Experimental results

According to lab measurements, K2SnCl6 has a formation enthalpy of -363 kcal/mol. According to lab measurements, NH4HCO3 has a formation enthalpy of -205 kcal/mol.